formula, source, unit cell
Ba2(VO2)(PO4)(HPO4)(H2O), experimental, "a = 5.077 Å, b = 8.724 Å, c = 10.806 Å"
Cu2CsCl3 (orthorhombic), experimental, "a = 9.49 Å, b = 11.88 Å, c = 5.61 Å"
"GdNi1.85Fe0.15H3.8 (Fd-3m, powder, MgCu2 type)", experimental, a = 7.674 Å
"NaTl (Fd-3m, NaTl type (B32))", experimental, a = 7.488 Å
"RuSi (Pm-3m, α, CsCl type)", experimental, a = 2.9 Å
"MgInCrO4 (Fd-3m, spinel)", experimental, a = 8.588 Å
USn0.2Ni4.8, experimental, a = 6.823 Å
CrBr3 (hexagonal cell), experimental, "a = 6.26 Å, c = 18.2 Å"
Na0.60CoO1.92 (P'3), experimental, "a = 4.839 Å, b = 2.83 Å, c = 16.53 Å"
Cs2AmO2Cl4 (body-centred cubic), experimental, a = 15.1 Å
KAuCl4, experimental, "a = 12.18 Å, b = 6.35 Å, c = 8.67 Å"
Ca2Al2SiO6(OH)2 (kamaishilite), experimental, "a = 8.85 Å, c = 8.77 Å"